Experimental results

compound & method & core-level binding energy [eV] \\
\hline
CuCl2 (2p, referenced to C 1s at 285.6 eV, for Cl) & experiment & 199.4 \\
TeO3 (3d5/2, for Te) & experiment & 577.3 \\
Ba3(VO4)2 (powder, V 2p3/2, for V) & experiment & 516 \\
PbSO4 (anglesite, 4f7/2, in mixture with ZnS, curve-fitted, for Pb, 298 K) & experiment & 139.8 \\
(In0.95Fe0.05)2O3 (film, 2p3/2, film grown at high oxygen pressure, mainly Fe3+, for Fe) & experiment & 711 \\
TaC0.90 (disordered, 4f5/2, for Ta) & experiment & 25.25 \\
Mo0.9Re0.1S2 (2p3/2, S connected to a Re atom, for S) & experiment & 161.9 \\
In2O3 (3d5/2, surface oxide on InGaAs, C 1s at 284.6 eV, for In) & experiment & 444.8 \\
Ce (5s1/2, for Ce) & experiment & 38 \\
Na2TiF6 (2p3/2, C 1s reference 284.8 eV, for Ti) & experiment & 462.6 \\
Fe (3p (1/2, 3/2 unresolved), apparently relative to vacuum level, for Fe) & experiment & 57.54 \\
Zn0.9Co0.1O (film, Co 2p1/2, nominal composition, sputtered at 30 W, C 1s at 285 eV, for Co) & experiment & 797.24 \\
Cu (2p1/2, for Cu) & experiment & 952 \\
MoS2 (film, 2p3/2, for S) & experiment & 161.9 \\
Hf (4p1/2, for Hf) & experiment & 437 \\
Eu (4p1/2, for Eu) & experiment & 284 \\
CdO (Cd 4d, ionization energy corrected for charging, for Cd) & experiment & 16.8 \\
CuO (2p3/2, for Cu) & experiment & 933.6 \\
SnO2 (1s, C 1s set at 284.9 eV, for O) & experiment & 530.1 \\
SiO2 (Si 2p, for Si) & experiment & 103.5 \\
Sr (M4, for Sr) & experiment & 135 \\
Na3PO4 (P 2p, referenced to C 1s at 285.0 eV, for P) & experiment & 132.4 \\
ZnBr2 (2p3/2, for Zn) & experiment & 1023.1 \\
Fe2O3 (2p3/2, C 1s = 285.0 eV reference, for Fe) & experiment & 710.7 \\